{"formula": "FeI2 (298 K)", "source": "experimental", "formation enthalpy [kJ/mol]": -105}
{"formula": "MgSiO3 (enstatite (α1), 298 K)", "source": "experimental", "formation enthalpy [kJ/mol]": -1550}
{"formula": "Ca(BrO3)2 (298.15 K)", "source": "experimental", "formation enthalpy [kJ/mol]": -685.8}
{"formula": "CaO (Fm-3m, NaCl type)", "source": "experimental", "formation enthalpy [kJ/mol]": -635.5}
{"formula": "UO3(H2O)2 (Pbca, β, 298.15 K)", "source": "experimental", "formation enthalpy [kJ/mol]": -1826.7}
{"formula": "CuF2(H2O)2 (298.15 K)", "source": "experimental", "formation enthalpy [kJ/mol]": -1158.5}
{"formula": "Li0.55UO3 (γ, 298.15 K)", "source": "experimental", "formation enthalpy [kJ/mol]": -1394.5}
{"formula": "Nd2O3 (298.15 K)", "source": "experimental", "formation enthalpy [kJ/mol]": -1807}